Laboratory data

Q: What linear thermal expansion coefficient has been measured for Au4V (ordered, annealed, 80 K)?
A: 8.94 10⁻⁶/K.

Q: What linear thermal expansion coefficient has been measured for GaN?
A: 4.3 10⁻⁶/K.

Q: What linear thermal expansion coefficient has been measured for CuCl (298 K)?
A: 13.6 10⁻⁶/K.

Q: What linear thermal expansion coefficient has been measured for WC (hexagonal, along c, 293 to 1073 K)?
A: 4.2 10⁻⁶/K.

Task: give the experimental result for Mn (complex cubic).
Answer: linear thermal expansion coefficient 21.6 10⁻⁶/K

Task: give the experimental result for ZnTe (75 K).
Answer: linear thermal expansion coefficient 2.94 10⁻⁶/K

Task: give the experimental result for Cr7C3 (CVD coating material, 298 K).
Answer: linear thermal expansion coefficient 10 10⁻⁶/K

Q: What linear thermal expansion coefficient has been measured for FeF2 (along c, 300 K)?
A: -0.4 10⁻⁶/K.

Task: give the experimental result for Ho2O3 (bcc, mean).
Answer: linear thermal expansion coefficient 7.9 10⁻⁶/K

Q: What linear thermal expansion coefficient has been measured for KI (Fm-3m, rock-salt, 8 K)?
A: 0.21 10⁻⁶/K.

Q: What linear thermal expansion coefficient has been measured for Hg0.8Cd0.2Te (225 K)?
A: 5.3 10⁻⁶/K.

Q: What linear thermal expansion coefficient has been measured for InN (P63mc, wurtzite, along a, 300 K)?
A: 3.8 10⁻⁶/K.

Task: give the experimental result for CsBr (293 K).
Answer: linear thermal expansion coefficient 47.4 10⁻⁶/K

Q: What linear thermal expansion coefficient has been measured for TiAl (293 to 1343 K)?
A: 11.43 10⁻⁶/K.

Q: What linear thermal expansion coefficient has been measured for GdVO4 (I41/amd, zircon, Nd-doped, along c)?
A: 6.3 10⁻⁶/K.

Task: give the experimental result for LaAlO3 (perovskite, pseudocubic).
Answer: linear thermal expansion coefficient 10 10⁻⁶/K